{"formula": "SrTiO3 (perovskite, oxygen-deficient (reduced), highest for the system)", "source": "experimental", "superconducting temperature [K]": 0.55}
{"formula": "YBa2Cu3O7 (film, 123, zero resistance, CVD at 900 C on SrTiO3, vapour Ba/Y 1.16, Cu/Y 0.91)", "source": "experimental", "superconducting temperature [K]": 86.5}
{"formula": "DyBa2Cu3O7 (film, MBE film on (100) SrTiO3)", "source": "experimental", "superconducting temperature [K]": 88}
{"formula": "NbN (film, sputtered on (100) MgO at 250-300 C)", "source": "experimental", "superconducting temperature [K]": 17.2}
{"formula": "Sr3Cu2O5 (I4/mmm, maximum Tc, oxygen content 5+δ)", "source": "experimental", "superconducting temperature [K]": 100}
{"formula": "Cd0.17Tl0.83", "source": "experimental", "superconducting temperature [K]": 2.3}
{"formula": "Bi1.6Pb0.4Sr2CaCu2O8.003 (ceramic, monoclinic, onset, sintered in N2)", "source": "experimental", "superconducting temperature [K]": 83}
{"formula": "Th", "source": "experimental", "superconducting temperature [K]": 1.374}
{"formula": "YBa2Cu3O6.3 (long-annealed sample, weakly superconducting)", "source": "experimental", "superconducting temperature [K]": 20}
{"formula": "Ti0.694Zr0.306 (P63/mmc, α (hcp))", "source": "experimental", "superconducting temperature [K]": 1.15}
{"formula": "TaSe2 (2H)", "source": "experimental", "superconducting temperature [K]": 0.13}
{"formula": "CuMo3S4 (upper end of transition, lower end 10.35 K)", "source": "experimental", "superconducting temperature [K]": 10.66}
{"formula": "Tl0.5Bi0.5Sr2CaCu2O7 (P4/mmm, tetragonal)", "source": "experimental", "superconducting temperature [K]": 95}
{"formula": "Pd1.75Te2 (P-3m1, C6)", "source": "experimental", "superconducting temperature [K]": 2.25}
{"formula": "Ti0.3V0.7 (bcc)", "source": "experimental", "superconducting temperature [K]": 7.6}
{"formula": "NbRe (P42/mnm, D8_b (sigma, FeCr type))", "source": "experimental", "superconducting temperature [K]": 3.8}